Values from experiment

Experiment gives PtPb (P63/mmc, NiAs type, incongruent) a melting point of 795 °C.

Experiment gives CdAl2Br8 a melting point of 224 °C.

Experiments find that I2 (Cmce, A14 (orthorhombic)) has a melting point of 113.6 °C.

Experiments find that BaCl2 has a melting point of 956 °C.

Experiments find that V2O5 has a melting point of 690 °C.

Experiments find that Al has a melting point of 660.1 °C.

Experiments find that Sb2S3 (rhombic) has a melting point of 546 °C.

Experiments find that NdBr2 (Pnma, PbCl2 type) has a melting point of 725 °C.

Experiment gives LiBr (Fm-3m, NaCl type) a melting point of 547 °C.

Experiment gives CsB9O14 (α, congruent) a melting point of 596 °C.

Experiments find that Ag0.809In0.1425Cd0.0485 has a melting point of 800 °C.

Experiment gives VSi2 (P6222, C40) a melting point of 1673 °C.

Experiments find that VCl4 has a melting point of -26 °C.

Experiments find that NH4Br (solid, under pressure, sublimes at 1 atm) has a melting point of 542 °C.

Experiment gives MoOCl3 (in sealed tube) a melting point of 302 °C.

Experiment gives LiBr (cubic) a melting point of 550 °C.